| compound | electron mobility [m²/(V s)], measured |
|---|---|
| GaSb (293 K) | 0.6 |
| Ga0.58In0.42Sb (polycrystal, 4.9e+17 carriers per cm³, n-type, Te-doped, 300 K) | 1.46 |
| GaAs (film, n-type LPE, donors 8.67e14 cm-3, compensation 0.53, 78 K) | 7.3 |
| InAs (F-43m, ZnS type, approximate value, 300 K) | 3 |
| GaAs (film, n-type VPE, donors 7.35e14 cm-3, compensation 0.65, 78 K) | 7.3 |
| GaAs (film, 9.6e+13 carriers per cm³, n-type, Si-doped LPE epitaxial layer, compensation ratio 0.91, 77 K) | 4.5 |
| Si (4e+13 carriers per cm³, intrinsic, read from graph, 423 K) | 0.06 |
| InP (F-43m, zincblende, highest reported value, Hall, 300 K) | 0.5 |
| Sn (gray tin, diamond cubic, 298 K) | 0.2 |
| InAs (low field, 298 K) | 4 |
| PtSb2 (298 K) | 0.025 |
| In0.53Ga0.47As (film, 8.5e+17 carriers per cm³, Si-doped n-type, at 0.02 T, epitaxial on InP, Hall, 300 K) | 0.53 |
| HgSe (3.9e+17 carriers per cm³, Hall, 200 K) | 3.04 |
| CdS (pure, 300 K) | 0.034 |
| PbTe (highest observed, 77 K) | 3.16 |
| Si (1e+17 carriers per cm³, n-type, As-doped, read from graph, 298 K) | 0.07 |
| HgTe0.8Se0.2 (F-43m, polycrystal, 3.3e+17 carriers per cm³, zincblende, Hall, 77 K) | 1.37 |
| SiC (P63mc, 4H, undoped, 300 K) | 0.08 |
| C (Fd-3m, diamond, highest value, Hall, 300 K) | 0.18 |
| InSb (film, 1.6e+16 carriers per cm³, MBE layer on GaAs, 5 um thick, 300 K) | 5.7 |
| Mg2Sn (298 K) | 0.02 |
| Bi0.95Sb0.05 (1.2e+18 carriers per cm³, 0.01 at% Te doped, single-ellipsoid tensor component mu11, along a, 80 K) | 15.5 |
| HgSe (F-43m, zincblende, unintentionally doped) | 2.2 |
| Cd0.215Hg0.785Te (5.1e+14 carriers per cm³, n-type, untreated, 77 K) | 20 |